compound & method & unit cell \\
\hline
Cd4SiSe6 (α, monoclinic) & experiment & a = 12.827 Å \\
Y2Ge2O7 (P41212, powder, Er2Ge2O7 type) & experiment & a = 6.806 Å, c = 12.37 Å \\
KSmSiS4 (monoclinic) & experiment & a = 6.426 Å, b = 6.582 Å, c = 8.602 Å \\
Co2TiGa (Heusler) & experiment & a = 5.85 Å \\